Reported measurements

formula, source, refractive index
"NaCl (at 1180 nm, rock salt)", measured, 1.53
"K2FeCl4(H2O)2 (at 589 nm, douglasite, extraordinary index; monoclinic, treated as uniaxial, along c)", measured, 1.5
"SiO2 (amorphous, film, PECVD film with slight N content)", measured, 1.48
"KBr (Fm-3m, at 656 nm, rock-salt)", measured, 1.5547
"CaSO4 (at 589 nm, soluble anhydrite, along c)", measured, 1.548
"Mg4(OH)2(CO3)3(H2O)3 (at 589 nm, hydromagnesite, greatest principal value)", measured, 1.544
"Pb4O2SiO4 (at 589 nm, middle principal value)", measured, 2.34
"AsS (P21/c, at 589 nm, realgar, middle principal value)", measured, 2.684
"CdS (at 1150 nm, hexagonal, along c)", measured, 2.336
"Ni (film, at 2000 nm, 298 K)", measured, 3.74
"CuAlSe2 (at 5000 nm, in the basal plane)", measured, 2.4659
ZrSiO4 (at 633 nm), measured, 1.921
"Ca2Mg(CO3)2B2(OH)8(H2O)4 (at 589 nm, carboborite, single value listed for biaxial crystal)", measured, 1.5459
CaWO4 (tetragonal), measured, 1.9
"NiSO4(H2O)6 (at 486 nm, α, in the basal plane)", measured, 1.5173
"Mn3O4 (I41/amd, at 589 nm, hausmannite, distorted spinel type, in the basal plane)", measured, 2.46
"CuAlSe2 (at 1500 nm, in the basal plane)", measured, 2.4969
"SiO2 (amorphous, at 656.3 nm, 293 K)", measured, 1.457
NH4Cl (cubic), measured, 1.639
"TeO2 (at 671 nm, tellurite, least principal value)", measured, 2
(NH4NO3)2(NH4)2SO4 (greatest principal value), measured, 1.534
"As2Se3 (amorphous, at 11000 nm)", measured, 2.7662
"HCaPO4(H2O)2 (at 589 nm, least principal value)", measured, 1.539
"Gd2(MoO4)3 (at 1064.2 nm, orthorhombic, least principal value)", measured, 1.8142